Experimental results

Ag (heat of atomization) | experimental | cohesive energy 69.12 kcal/mol
Tl (sublimation enthalpy at 298 K, 298 K) | experimental | cohesive energy 43 kcal/mol
Po (heat of atomization at 300 K or melting point, whichever lower) | experimental | cohesive energy 35 kcal/mol
Y (P63/mmc, hcp, enthalpy of atomization, 298 K) | experimental | cohesive energy 98 kcal/mol